Experimental results

composition & method & melting point [°C] \\
\hline
HfN & experiment & 3310 \\
Pt0.678Rh0.322 & experiment & 1903 \\